Reported measurements

When CuSe (klockmannite, incongruent, to Cu2-xSe and selenium melt) is measured, the melting point is 384 °C.